Experimental results

KH2PO4 (at 500 nm, in the basal plane) by measurement -> refractive index 1.5149
LiNaZrSi6O15 (at 589 nm, zektzerite, natural crystal with some Ti and Hf, middle principal value) by measurement -> refractive index 1.584
CaPb3Al2Si10O24(OH)6 (at 589 nm, wickenburgite, along c) by measurement -> refractive index 1.648
SiO2 (amorphous, at 1064 nm, synthetic fused silica, HPFS 7980) by measurement -> refractive index 1.4496